Laboratory data

compound	zone-centre TO phonon (experimental) [cm⁻¹]
Ge (Ge substrate, approximate value)	298
KBr (Fm-3m, film, NaCl structure, 90 K)	122
AlN (P63mc, film, wurtzite, A1, heteroepitaxial, residual stress)	611
InP (F-43m, zincblende)	304
KBr (400 K)	111
Si (Fd-3m, diamond, unstrained, 298 K)	521
Sr0.65Ba0.35F2 (Fm-3m, fluorite)	208
In0.53Ga0.47As (F-43m, polycrystal, zincblende, GaAs-type mode, 298 K)	257
CuBr (zincblende, k = 0)	128
In0.53Ga0.47As (film, zincblende, GaAs-like mode, approximate, film on InP)	252
Ge (wafer)	301
NaF	239
GaN (film, A1, along c)	533
CsI (low temperature)	66
KI (Fm-3m, film, NaCl structure, 200 K)	106
RbI (film, 298 K)	76